| Compound | Band gap (eV) |
|---|---|
| Tl2SnSe3 | 1.3 |
| NdSe | 0 |